compound & method & density [g/cm³] \\
\hline
AlF3(H2O)3 (P4/n, rosenbergite, observed) & experiment & 2.1 \\
AsS (realgar, specific gravity of mineral) & experiment & 3.6 \\
KAl3(SO4)2(OH)6 (alunite) & experiment & 2.8 \\
C (Fd-3m, diamond, natural specimen, 298 K) & experiment & 3.5 \\
LiNbO3 (congruent composition, Li/Nb = 0.940, 298 K) & experiment & 4.6 \\
(HfO2)0.9(Y2O3)0.1 & experiment & 9.7 \\
Bi (initial density of shock-wave samples) & experiment & 9.8 \\
Ca5Si6O16(OH)2 (P21/c, 9 Å tobermorite (riversideite), MDO2, monoclinic, c-unique monoclinic cell, gamma 123.5 deg) & experiment & 2.9 \\